Experimental results

Experiment gives Rb4Pu(SO4)4(H2O)2 (at 589 nm, least principal value) a refractive index of 1.5.

Experiment gives TiO (film, at 550 nm, sputtered film) a refractive index of 2.1.